## Nb3Bi (Pm-3n, β-W type, high-pressure phase)
Lab-measured results
unit cell: a = 5.32 Å

## RbCrCl3 (γ, monoclinic, 100 K)
Lab-measured results
unit cell: a = 12.11 Å, b = 6.96 Å, c = 12.44 Å

## PuNi2 (Fd-3m, MgCu2 type)
Lab-measured results
unit cell: a = 7.14 Å

## Ag0.876Pd0.124 (film, fcc, as-fired thick-film conductor, composition from average measured Pd:Ag ratio)
Lab-measured results
unit cell: a = 4.05 Å

## Sm0.05Sr0.95TiO3 (Pm-3m, ceramic, cubic perovskite, sintered in air, nominal composition, oxygen content not determined, 298 K)
Lab-measured results
unit cell: a = 3.91 Å

## Pb10(AsO4)6F2 (apatite)
Lab-measured results
unit cell: a = 10.08 Å

## Ca7.30Co2.70(PO4)6F2 (P63/m, apatite)
Lab-measured results
unit cell: a = 9.35 Å, c = 6.83 Å

## CaCO3 (vaterite, orthorhombic cell, structure tentative)
Lab-measured results
unit cell: a = 4.13 Å, b = 7.15 Å, c = 8.48 Å

## Mg3Sb2 (P-3m1, La2O3 type)
Lab-measured results
unit cell: a = 4.58 Å, c = 7.24 Å

## B (R-3m, α-rhombohedral, hexagonal cell)
Lab-measured results
unit cell: a = 4.91 Å, c = 12.57 Å

## Ba0.6Sr0.4TiO3 (powder, cubic)
Lab-measured results
unit cell: a = 3.96 Å

## Mg2Sn (Fm-3m, antifluorite)
Lab-measured results
unit cell: a = 6.76 Å